{"formula": "Mn0.375Fe0.15Al0.475 (Pm-3m, kappa phase (CsCl type))", "source": "experimental", "Curie temperature [°C]": 87}
{"formula": "SrFe12O19", "source": "experimental", "Curie temperature [°C]": 480}
{"formula": "MnAs (P63/mmc, NiAs type, first-order transition)", "source": "experimental", "Curie temperature [°C]": 45}
{"formula": "Fe81B13Si4C2 (amorphous)", "source": "experimental", "Curie temperature [°C]": 400}
{"formula": "PbFe12O19 (M-type hexaferrite)", "source": "experimental", "Curie temperature [°C]": 452}
{"formula": "Fe0.22Ni0.78 (78.5% Ni permalloy, taken as weight percent)", "source": "experimental", "Curie temperature [°C]": 580}
{"formula": "Fe0.51Ni0.49 (50% Ni, taken as weight percent)", "source": "experimental", "Curie temperature [°C]": 500}
{"formula": "Co0.7Zn0.3Fe2O4", "source": "experimental", "Curie temperature [°C]": 340}
{"formula": "MnAlGe (film, extrapolated, slightly nonstoichiometric evaporated film on sapphire)", "source": "experimental", "Curie temperature [°C]": 230}
{"formula": "Fe0.98Ge0.02 (α solid solution, heat treated at 1000 C)", "source": "experimental", "Curie temperature [°C]": 747}
{"formula": "BaMn2Fe16O27", "source": "experimental", "Curie temperature [°C]": 415}
{"formula": "Co0.13Pt0.87 (slowly cooled alloy)", "source": "experimental", "Curie temperature [°C]": -9}
{"formula": "Ni0.933Cr0.067", "source": "experimental", "Curie temperature [°C]": 72}
{"formula": "Li0.5Fe2.5O4 (inverse spinel, pure compound)", "source": "experimental", "Curie temperature [°C]": 680}
{"formula": "BeFe2O4", "source": "experimental", "Curie temperature [°C]": 190}
{"formula": "Fe0.512Ni0.488 (composition converted from nominal wt% Ni)", "source": "experimental", "Curie temperature [°C]": 500}